Laboratory data

As measured, NiTi (B19') is found to have a unit cell of c = 4.62 Å.
As measured, ZrO2 (P42/nmc, tetragonal, phase stable at 1170-2370 C) is found to have a unit cell of a = 3.65 Å, c = 5.29 Å.
As measured, K2PbFe(NO2)6 (J2_1 or related cubic structure) is found to have a unit cell of a = 10.33 Å.
As measured, (NH4)2NaBi(NO2)6 (J2_1 or related structure) is found to have a unit cell of a = 10.99 Å.
As measured, Cs0.35V3O7 (hexagonal, true supercell) is found to have a unit cell of a = 29.64 Å, c = 18.03 Å.
K2SeO4 (β-K2SO4 type, Pmcn setting, 298 K) was studied experimentally, and its unit cell equals a = 6 Å, b = 10.47 Å, c = 7.66 Å.
As measured, NdOs4Sb12 (Im-3, filled skutterudite) is found to have a unit cell of a = 9.3 Å.
TiP2O7 (Pa-3, K6_1) was studied experimentally, and its unit cell equals a = 7.8 Å.